Reported measurements

As measured, K2Mg(SeO4)2(H2O)6 (293 K) is found to have a density of 2.4 g/cm³. Dy14(C2)2O2I24 (P-1, X-ray density, 293 K) was studied experimentally, and its density equals 5.9 g/cm³. As measured, Bi (average of listed range, 298 K) is found to have a density of 9.8 g/cm³. As measured, CuAlTe2 (I-42d, chalcopyrite, 298 K) is found to have a density of 5.5 g/cm³. As measured, Al28C6O21N6 (powder, rhombohedral, experimental density) is found to have a density of 3.1 g/cm³. As measured, Cu5FeS4 (high-bornite, cubic, 513 K) is found to have a density of 5 g/cm³. As measured, Mg1.76Fe0.24SiO4 (Pnma, olivine) is found to have a density of 3.4 g/cm³. As measured, Pb2O(CrO4) (C2/m, phoenicochroite) is found to have a density of 7 g/cm³. Na3As (X-ray density) was studied experimentally, and its density equals 2.4 g/cm³. ZnIn2Te4 (chalcopyrite type) was studied experimentally, and its density equals 5.8 g/cm³. As measured, ThSe2 is found to have a density of 8.5 g/cm³. As measured, PbZn2(AsO4)2(H2O)2 (helmutwinklerite, triclinic, calculated from X-ray cell) is found to have a density of 5.3 g/cm³.